Values from experiment

formula & method & static permittivity \\
\hline
Mg3Eu4Al44O75 (ceramic, microwave frequency (GHz)) & experiment & 17.3 \\
LiF (at 100 Hz to 10 MHz, 298 K) & experiment & 9 \\
BaZr0.20Ti0.80O3 (film, perovskite, zero bias field, polycrystalline PLD film on Pt/Ti/SiO2/Si) & experiment & 641 \\
MoSe2 (in the basal plane) & experiment & 20 \\
Ba0.97La0.03Ti0.985Ca0.015O3 (ceramic, perovskite, 298 K) & experiment & 2170 \\
Sr0.25Ba0.75Nb2O6 (at 15 MHz, along c) & experiment & 118 \\
Al2O3 (film) & experiment & 7 \\
AlN (ceramic, at 1 MHz) & experiment & 9.2 \\
Zn0.2Ni0.8TiO3 (R-3, ceramic, ilmenite, microwave frequency, sintered at 1150 C) & experiment & 22 \\
Mg2Co2Nb2O9 (ceramic, corundum-type, at microwave frequencies) & experiment & 13.2 \\
CdS (P63mc, wurtzite) & experiment & 8.9 \\
PbS (at 25 GHz) & experiment & 160 \\
Be3Al2Si6O18 (P6/mcc, beryl, at 10 kHz, along c, 293 K) & experiment & 6.08 \\
YMnO3 (hexagonal) & experiment & 20 \\
SiO2 (amorphous, fused quartz, static field, 298 K) & experiment & 3.8 \\
Ba0.29Sr0.71Zr0.973Ti0.027O3 (ceramic, at microwave frequency) & experiment & 38 \\